Values from experiment

compound	birefringence (measured)
SiO2 (at 589 nm, quartz (prasiolite))	0.009
NaLi1.5Al7.5(Si6O18)(BO3)3(OH)4 (at 589 nm, rubellite tourmaline)	0.02
SiC (at 589 nm, hexagonal (moissanite))	0.043
CaMg(CO3)2 (R-3, dolomite)	0.177
Ca2SiO3(OH)2 (at 589 nm, hillebrandite)	0.007
Pb5(AsO4)3Cl (at 589 nm, mimetite)	0.01
CaB2Si2O8 (at 589 nm, danburite)	0.006
Y0.57La0.72Sc2.71(BO3)4	0.085
KH2PO4 (at 532 nm)	0.042
K2Ni(SO4)2(H2O)6 (at 589 nm, monoclinic Tutton's salt)	0.0215
SiO2 (quartz, amethyst and rose quartz varieties)	0.009
Al2SiO4F2 (topaz)	0.009